Laboratory data

| formula | bond length [Å], experimental |
|---|---|
| Cr (for Cr-Cr) | 2.5 |
| V4O7 (Magnéli, triclinic metallic phase, V3-V3 sites, metallic phase, for V-V, 298 K) | 2.8 |
| CaF2 (for Ca-F) | 2.4 |
| CaSnSi3O9(H2O)2 (stokesite, shortest of three Sn-O pairs in octahedron, for Sn-O) | 2 |